Laboratory data

LuVO3 (perovskite, canted) by measurement -> magnetic order antiferromagnetic
NdRu2Ge2 (antiferromagnetic between 7 and 21 K) by measurement -> magnetic order ferromagnetic
MnAlGe (Cu2Sb type, tetragonal) by measurement -> magnetic order ferromagnetic
Ni41Co9Mn31.5Ga18.5 (polycrystal, martensite) by measurement -> magnetic order ferromagnetic
ZrZn2 (weak itinerant-electron ferromagnet) by measurement -> magnetic order ferromagnetic
U2N2S (P-3m1) by measurement -> magnetic order antiferromagnetic
Mn3Ge (P63/mmc, powder, DO19, triangular, coplanar Mn moments, with weak ferromagnetism) by measurement -> magnetic order antiferromagnetic
Gd (canted) by measurement -> magnetic order ferromagnetic
TmMn2Ge2 by measurement -> magnetic order antiferromagnetic
Ba3Co2Fe24O41 (hexagonal ferrite) by measurement -> magnetic order ferrimagnetic
URh0.9Co0.1Ge by measurement -> magnetic order ferromagnetic
Ni2MnGa by measurement -> magnetic order ferromagnetic
K2MnF4 (tetragonal) by measurement -> magnetic order antiferromagnetic
SrRu0.4Ti0.6O3 (polycrystal) by measurement -> magnetic order ferromagnetic
ErNiAl by measurement -> magnetic order antiferromagnetic
Ca3Ru2O7 (Cmc21, A-type, ferromagnetic bilayers coupled antiferromagnetically, zero field) by measurement -> magnetic order antiferromagnetic
MnV0.02CoGe0.99 (P63/mmc, polycrystal, Ni2In type, melt-spun ribbon, below 252 K) by measurement -> magnetic order ferromagnetic
GdCd6 by measurement -> magnetic order antiferromagnetic
Ce2Sn5 (Ce2Sn5 type) by measurement -> magnetic order antiferromagnetic
MnO2 (helical (screw) spin structure proposed) by measurement -> magnetic order antiferromagnetic
Mn2SiO4 (Pnma, olivine (tephroite), collinear, partially canted at lower temperature) by measurement -> magnetic order antiferromagnetic
EuC2 (CaC2 type) by measurement -> magnetic order ferromagnetic
Sr2YRuO6 (double perovskite) by measurement -> magnetic order antiferromagnetic
ErP (Fm-3m, NaCl type) by measurement -> magnetic order antiferromagnetic
Fe (fcc, small coherent precipitates in fcc Cu matrix, very low temperature) by measurement -> magnetic order antiferromagnetic
Fe2O3 (R-3c, hematite, canted, small net magnetisation normal to spin axis) by measurement -> magnetic order antiferromagnetic
CeCu2Ge2 (I4/mmm, ThCr2Si2 type, incommensurate) by measurement -> magnetic order antiferromagnetic
Cr (Im-3m, bcc, bulk, incommensurate spin density wave) by measurement -> magnetic order antiferromagnetic
SmMnO3 (perovskite, canted) by measurement -> magnetic order antiferromagnetic
UBeGe (P63/mmc, ZrBeSi type) by measurement -> magnetic order ferromagnetic
GdS (NaCl type) by measurement -> magnetic order antiferromagnetic
ErFe8.6Mn3.4 (I4/mmm, polycrystal, ThMn12 type, nominal composition) by measurement -> magnetic order ferrimagnetic